Experiment gives CoCl2 (for Co) an effective paramagnetic moment of 5.33 μB. Experiment gives EuCl2 (for Eu) an effective paramagnetic moment of 7.9 μB. Experiments find that GdAu2 (for Gd) has an effective paramagnetic moment of 8.38 μB. Experiments find that PuP (for Pu) has an effective paramagnetic moment of 1.06 μB.